By experiment, one obtains for Ca4Nd6(SiO4)6(OH)2 (apatite, fired in air, OH content disputed) a unit cell of a = 9.52 Å, c = 7 Å.
Measurements on La0.7Ca0.3MnO3 (powder, orthorhombic perovskite) yield a unit cell of a = 5.456 Å, b = 7.71 Å, c = 5.472 Å.
Measurements on PbFBr (P4/nmm, E0_1 type) yield a unit cell of a = 4.19 Å, c = 7.61 Å.
Measurements on LuNi4In (F-43m, MgCu4Sn type) yield a unit cell of a = 6.997 Å.